When Na2B8O13 (7-coordinate Na site, for Na-O) is measured, the bond length is 2.59 Å. Researchers measured BaTiO3 (tetragonal, for Ti-O) and found that its bond length is 1.86 Å. Researchers measured Ga9Tl3O2S13 (P-6, Tl(3) site, shortest, for Tl-S) and found that its bond length is 3.315 Å. Researchers measured ZnS (P63mc, wurtzite, one shorter bond, for Zn-S, along c) and found that its bond length is 2.323 Å. Researchers measured RbCl (cation-anion distance, half the cubic cell edge, for Rb-Cl) and found that its bond length is 3.27 Å. Researchers measured CuBr2 (for Cu-Br) and found that its bond length is 2.4 Å. When CuCl2(H2O)2 (shortest bonds of distorted octahedron, for Cu-Cl) is measured, the bond length is 2.29 Å. Researchers measured Rb2Pt(CN)4(FHF)0.40 (tetragonal, for Pt-Pt) and found that its bond length is 2.8 Å. Researchers measured CuYO2 (R-3m, delafossite, for Y-O) and found that its bond length is 2.285 Å. When Rb9O2 (shortest, within Rb9O2 cluster, for Rb-Rb) is measured, the bond length is 3.52 Å. When Ca0.75Er0.25S1.125 (Fm-3m, powder, NaCl type, mean cation-S distance, cation vacancies, prepared at 1200 C, for (Ca,Er)-S) is measured, the bond length is 2.826 Å. Researchers measured CrN (Fm-3m, NaCl type, for Cr-N) and found that its bond length is 2.07 Å.